- SnTe: density (experimental) 6.44 g/cm³
- SiO2 (fibrous, orthorhombic, 293 K): density (experimental) 1.98 g/cm³
- VN: density (experimental) 6.04 g/cm³
- BeI2 (tetragonal, 298 K): density (experimental) 4.2 g/cm³
- CrCl3(H2O)6 (grey-blue form): density (experimental) 1.76 g/cm³
- KI (initial density of shock specimen): density (experimental) 3.1 g/cm³
- PdBe: density (experimental) 8.54 g/cm³
- YAl3(BO3)4 (R32, huntite type): density (experimental) 3.72 g/cm³
- H3PO4: density (experimental) 2 g/cm³
- BaThO3 (perovskite type): density (experimental) 7.68 g/cm³
- ThO2 (cubic, theoretical density): density (experimental) 10 g/cm³
- Cu (fcc): density (experimental) 8.93 g/cm³